Laboratory data

HgSe was studied experimentally, and its electron mobility equals 18000 cm²/(V s).
As measured, InP (7.9e+18 carriers per cm³, n-type, Ge-doped, 297 K) is found to have an electron mobility of 820 cm²/(V s).
Al0.14Ga0.86As (film, 3e+15 carriers per cm³, n-type, OMVPE epitaxial layer, Hall, 300 K) was studied experimentally, and its electron mobility equals 4400 cm²/(V s).
Ga0.69Al0.31Sb (polycrystal, n-type, Te-doped, apparent mobility, Hall, 300 K) was studied experimentally, and its electron mobility equals 176 cm²/(V s).
Bi2Se3 (2.1e+19 carriers per cm³, n-type, in the basal plane, Hall, 300 K) was studied experimentally, and its electron mobility equals 809 cm²/(V s).
As measured, GeSe4 (amorphous, trap-limited drift mobility, drift) is found to have an electron mobility of 0.1 cm²/(V s).
As measured, In0.53Ga0.47As (4.1e+16 carriers per cm³, n-type, undoped, 77 K) is found to have an electron mobility of 11750 cm²/(V s).
As measured, InSb (donor concentration below 5e14 cm-3, Hall factor taken as 1, Hall, 298 K) is found to have an electron mobility of 78000 cm²/(V s).
SrTiO3 (cubic, 300 K) was studied experimentally, and its electron mobility equals 5 cm²/(V s).
As measured, Mg2Si0.5Sn0.5 (polycrystal, 1.9e+20 carriers per cm³, n-type, Sb-doped, Mg excess, 298 K) is found to have an electron mobility of 47.5 cm²/(V s).
As measured, GaSb (n-type, doped with Se or Te, 300 K) is found to have an electron mobility of 4000 cm²/(V s).
As measured, Au (approximate value) is found to have an electron mobility of 30 cm²/(V s).
As measured, Fe3O4 (film, 8.9e+21 carriers per cm³, effective, 27 nm epitaxial film, slope at 30 T, Hall, 295 K) is found to have an electron mobility of 0.072 cm²/(V s).
As measured, AlAs (F-43m, zincblende, 300 K) is found to have an electron mobility of 180 cm²/(V s).
As measured, GaAs (2.7e+17 carriers per cm³, n-type, unirradiated, annealed, Hall, 298 K) is found to have an electron mobility of 4870 cm²/(V s).
SnO2 (film, 6.1e+15 carriers per cm³, 20% Mg-doped, n-type, 50 nm film, Hall) was studied experimentally, and its electron mobility equals 10.22 cm²/(V s).
As measured, CdSe (majority carrier, lightly doped, 300 K) is found to have an electron mobility of 600 cm²/(V s).
InI was studied experimentally, and its electron mobility equals 250 cm²/(V s).
As measured, MgO (1700 K) is found to have an electron mobility of 25 cm²/(V s).
CdGeAs2 (n-type) was studied experimentally, and its electron mobility equals 1000 cm²/(V s).
GaN (film, unintentionally doped n-type, MBE-grown with Bi surfactant, Bi source 350 C, Hall) was studied experimentally, and its electron mobility equals 73 cm²/(V s).
ZnS (P63mc, wurtzite, 300 K) was studied experimentally, and its electron mobility equals 140 cm²/(V s).
Ga2O3 (C2/m, β, maximum value, Czochralski-grown, electron density below 1e17 cm-3, Hall, 298 K) was studied experimentally, and its electron mobility equals 152 cm²/(V s).
Sn (α, highest reported, 300 K) was studied experimentally, and its electron mobility equals 1400 cm²/(V s).